Measured properties

Q: What hole mass has been measured for Cu2O (Pn-3m, cuprite, after polaron correction, light holes)?
A: 0.56 m_e.

Q: What hole mass has been measured for CdS (P63mc, wurtzite, A valence band (Γ9), in the basal plane)?
A: 0.42 m_e.

Q: What hole mass has been measured for Si (from low-temperature measurements, light holes)?
A: 0.16 m_e.

Task: give the experimental result for GaSb (averaged hole mass).
Answer: hole mass 0.4 m_e

Task: give the experimental result for GaAs (heavy holes).
Answer: hole mass 0.53 m_e

Task: give the experimental result for GaAs (heavy holes).
Answer: hole mass 0.38 m_e

Q: What hole mass has been measured for ZnSiP2 (I-42d, 300 K)?
A: 0.4 m_e.

Q: What hole mass has been measured for ZnSe (zincblende)?
A: 0.6 m_e.

Task: give the experimental result for Sb2Te3 (R-3m, lower valence band, pocket principal axis m3).
Answer: hole mass 0.54 m_e

Q: What hole mass has been measured for PtSb2 (Pa-3, pyrite, density-of-states, single ellipsoid, assuming acoustic-phonon scattering, 77 K)?
A: 0.41 m_e.

Task: give the experimental result for InAs (F-43m, zincblende, light holes, 4.2 K).
Answer: hole mass 0.026 m_e

Q: What hole mass has been measured for CdSe (P63mc, wurtzite, longitudinal)?
A: 1.1 m_e.

Q: What hole mass has been measured for Si (Fd-3m, diamond, averaged, light holes)?
A: 0.15 m_e.

Task: give the experimental result for GaAs (heavy holes, 4 K).
Answer: hole mass 0.51 m_e

Q: What hole mass has been measured for CuCl (F-43m, zincblende, heavy holes)?
A: 2.4 m_e.

Q: What hole mass has been measured for GaSb (F-43m, zincblende, 300 K)?
A: 0.5 m_e.